Measured properties

composition & method & cohesive energy [kJ/mol] \\
\hline
Np (orthorhombic, enthalpy of vaporization at 298 K, 298 K) & experiment & 465 \\
In (enthalpy of atomisation at 298 K, from standard state, 298 K) & experiment & 243 \\
C (graphite, standard formation enthalpy of gaseous atom) & experiment & 716.7 \\
Nb (standard enthalpy of atomisation) & experiment & 725.9 \\